Values from experiment

- KIrCl5NO(H2O) (Pnma, trans to NO, for Ir-Cl): bond length (measured) 2.286 Å
- P4S7 (for P-P): bond length (measured) 2.37 Å
- Ar (Fm-3m, fcc, extrapolated to 0 K, for Ar-Ar): bond length (measured) 3.76 Å
- NH4IO3 (shortest of three I-O bonds, for I-O): bond length (measured) 1.765 Å
- Li (for Li-Li): bond length (measured) 3.04 Å
- Pb3Bi2S6 (phase III, shortest Bi-S distance, for Bi-S): bond length (measured) 2.8 Å
- (NH4)3Tc2Cl8(H2O)2 (P3121, for Tc-Cl): bond length (measured) 2.36 Å
- CsBr3 (shorter of two unequal bonds, for Br-Br): bond length (measured) 2.44 Å
- Cr2O3 (R-3c, corundum, nearest Cr-Cr, across a shared face, for Cr-Cr): bond length (measured) 2.65 Å
- Pu5Ru3 (I4/mcm, W5Si3 type, shortest, for Pu-Pu): bond length (measured) 2.86 Å
- Ca3Al2Si3O12 (grossular, mean of four bonds, tetrahedral Si site, for Si-O): bond length (measured) 1.645 Å
- Mg2Si2O6 (Pbca, orthoenstatite, average, terminal oxygen, for Si-O): bond length (measured) 1.602 Å
- O(HgI)2(HgOH)ClO4 (for Hg-I): bond length (measured) 2.57 Å
- La1.5Ba1.5Cu3O7.33 (P4/mmm, ceramic, tetragonal, mixed Ba/La site to O(1), fully occupied O site, for Ba-O, 298 K): bond length (measured) 2.775 Å
- Ni4B3 (Pnma, orthorhombic, B(2)-B(2) chain, limited accuracy, for B-B): bond length (measured) 1.75 Å
- Fe (δ, bcc, for Fe-Fe, 1667 K): bond length (measured) 2.539 Å
- Ni2B (I4/mcm, CuAl2 type, for B-B): bond length (measured) 2.123 Å
- K2NaMnF6 (shortest bond of Jahn-Teller distorted octahedron, for Mn-F): bond length (measured) 1.86 Å
- LiBr (for Li-Br, 298 K): bond length (measured) 2.745 Å
- Y0.8Pr0.2Ba2Cu3O7 (orthorhombic, Cu(2)-O(3) bond, for Cu-O): bond length (measured) 1.9661 Å
- Fe2SiO4 (Pnma, olivine, second Fe site, two of six bonds, for Fe-O): bond length (measured) 2.088 Å
- Ca1.82Sr0.18CuO3 (Immm, shorter of two Cu-O distances, for Cu-O): bond length (measured) 1.89 Å
- Mo6S6Br2 (Chevrel phase, rhombohedral, between clusters, for Mo-S): bond length (measured) 2.485 Å
- Fe (Im-3m, δ, bcc, for Fe-Fe, 1667 K): bond length (measured) 2.53 Å
- Fe2TiO5 (Cmcm, pseudobrookite, M1 site, shortest distance, for Ti-O): bond length (measured) 1.899 Å
- ClCN (for C-Cl): bond length (measured) 1.57 Å
- Tl2Cu(CO3)2 (P21/c, within carbonate-bridged Cu2 pair, for Cu-Cu): bond length (measured) 2.583 Å
- HgBr2 (for Hg-Br): bond length (measured) 2.48 Å
- TiS2 (for Ti-S): bond length (measured) 2.42 Å
- YB4 (P4/mbm, UB4 type, shortest metal-boron distance, M-B(1), for Y-B): bond length (measured) 2.729 Å
- Rb1.75Pt(CN)4(H2O)1.5 (monoclinic, for Pt-Pt): bond length (measured) 2.93 Å
- Th7S12 (P63/m, Th7S12 type, shortest, partially occupied Th site, for Th-S): bond length (measured) 2.82 Å